Measured properties

composition	static permittivity (measured)
TiO2 (film, high-k gate dielectric)	60
CuBr (80 K)	6.6
BaTiO3 (unclamped, dc, along a)	3600
PbS	205
SiO2 (amorphous, fused quartz, 298 K)	3.78
ZnS (clamped, component 11, at 10 kHz, 77 K)	8.08
Ba2Ti9O20 (ceramic, microwave, GHz range)	40
AlN (constant strain (clamped), along c)	10